Ti (P63/mmc, hcp, 273 K) by measurement -> density 4.5 g/cm³
Cs4(UO2)4(WO5)(W2O8)O2 (P21/c, monoclinic, X-ray density) by measurement -> density 6.2 g/cm³
Ba2Co2Fe12O22 (Y-type hexaferrite, X-ray density) by measurement -> density 5.4 g/cm³
BeFe2Al6O12 (pehrmanite) by measurement -> density 4.1 g/cm³